Reported measurements

By experiment, one obtains for W5Si3 (298 K) a formation enthalpy of -195 kJ/mol.